Na2SrSiS4 (E_g = 3.87 eV) is a wide-gap material. Consider FeS, which has a gap of around 0.1 eV.